{"formula": "CsBr (at 600 nm)", "source": "measured", "refractive index": 1.694}
{"formula": "LiF (film, at 550 nm, crystalline film)", "source": "measured", "refractive index": 1.3}
{"formula": "CdSe (at 488 nm, in the basal plane)", "source": "measured", "refractive index": 2.793}
{"formula": "Se (at 620 nm, in the basal plane)", "source": "measured", "refractive index": 3.3708}
{"formula": "SiO2 (at 589 nm, tridymite, greatest principal value)", "source": "measured", "refractive index": 1.481}
{"formula": "GaN (at 1550 nm)", "source": "measured", "refractive index": 2.32}
{"formula": "(NH4)5SO4(NO3)3 (at 589 nm, middle principal value)", "source": "measured", "refractive index": 1.54}
{"formula": "Ca2Mn3(PO4)3O2(H2O)3 (P21/c, at 589 nm, pararobertsite, least principal value)", "source": "measured", "refractive index": 1.79}
{"formula": "Ca3Cr2Si3O12 (Ia-3d, at 589 nm, garnet)", "source": "measured", "refractive index": 1.868}
{"formula": "CdSe (near band gap, long-wavelength side, 300 K)", "source": "measured", "refractive index": 2.6}
{"formula": "BeMg3Al8O16 (at 589 nm, taaffeite, natural red gem, Cr-bearing, along c)", "source": "measured", "refractive index": 1.717}
{"formula": "Fe2(PO4)(OH) (at 589 nm, satterlyite, natural sample, along c)", "source": "measured", "refractive index": 1.719}
{"formula": "Be2SiO4 (at 589 nm, phenakite, least principal value)", "source": "measured", "refractive index": 1.654}
{"formula": "BaCuSi4O10 (at 589 nm, effenbergerite, along c)", "source": "measured", "refractive index": 1.593}
{"formula": "As2S3 (amorphous, at 11035 nm, 298 K)", "source": "measured", "refractive index": 2.3737}
{"formula": "Ca22Al34Fe3Si2O80 (at 589 nm, pleochroite, grains from high-alumina cement, formula from microprobe, greatest principal value)", "source": "measured", "refractive index": 1.68}
{"formula": "LiAlSi4O10 (at 589 nm, petalite, least principal value)", "source": "measured", "refractive index": 1.505}
{"formula": "Mg2(B6O7(OH)6)2(H2O)9 (at 589 nm, mcallisterite, along c)", "source": "measured", "refractive index": 1.465}
{"formula": "SiO2 (amorphous, at 400000 nm, fused silica)", "source": "measured", "refractive index": 1.9565}
{"formula": "InSb (film, at 7300 nm)", "source": "measured", "refractive index": 4}
{"formula": "LiNbO3 (R3c, at 1600 nm, 0.5 wt% MgO added, along c, 298 K)", "source": "measured", "refractive index": 2.1351}
{"formula": "LiGaO2 (at 620 nm, orthorhombic, along b)", "source": "measured", "refractive index": 1.7311}
{"formula": "Al2O3 (R-3c, at 589 nm, sapphire, birefringence ignored, isotropic approximation, 298 K)", "source": "measured", "refractive index": 1.76}
{"formula": "Mg3Nd2(NO3)12(H2O)24 (at 589 nm, along c)", "source": "measured", "refractive index": 1.5192}